{"formula": "ZrCl3 (for Zr, 293 K)", "source": "experimental", "effective paramagnetic moment [μB]": 0.4}
{"formula": "K2RhF6 (for Rh, 90 K)", "source": "experimental", "effective paramagnetic moment [μB]": 1.73}
{"formula": "CuSO4 (for Cu)", "source": "experimental", "effective paramagnetic moment [μB]": 2.01}
{"formula": "Nd3Cu4P4O2 (high-temperature fit, for Nd)", "source": "experimental", "effective paramagnetic moment [μB]": 3.68}
{"formula": "GdBa2Cu3O7 (orthorhombic YBa2Cu3O7 type, as prepared, oxygen content 7-y, for Gd)", "source": "experimental", "effective paramagnetic moment [μB]": 7.75}
{"formula": "EuHg5 (for Eu)", "source": "experimental", "effective paramagnetic moment [μB]": 7.79}
{"formula": "ErCo0.15Al1.85 (Fd-3m, C15, for Er)", "source": "experimental", "effective paramagnetic moment [μB]": 10}
{"formula": "MnCo2O4 (average over Mn and Co atoms)", "source": "experimental", "effective paramagnetic moment [μB]": 3.91}
{"formula": "Er (powder, for Er)", "source": "experimental", "effective paramagnetic moment [μB]": 9.5}
{"formula": "ErPd2Sn (Fm-3m, L2_1 (Heusler), for Er)", "source": "experimental", "effective paramagnetic moment [μB]": 9.57}
{"formula": "Ce2Sn (for Ce)", "source": "experimental", "effective paramagnetic moment [μB]": 2.57}
{"formula": "TmH3 (for Tm)", "source": "experimental", "effective paramagnetic moment [μB]": 7.5}
{"formula": "Sm2(SO4)3(H2O)8 (mean moment at 300 K, for Sm, 300 K)", "source": "experimental", "effective paramagnetic moment [μB]": 1.674}
{"formula": "Ho (for Ho, 133 to 300 K)", "source": "experimental", "effective paramagnetic moment [μB]": 10.9}
{"formula": "GdAg (Pm-3m, CsCl type, for Gd)", "source": "experimental", "effective paramagnetic moment [μB]": 8.24}
{"formula": "MnB (Pnma, FeB type, for Mn)", "source": "experimental", "effective paramagnetic moment [μB]": 2.71}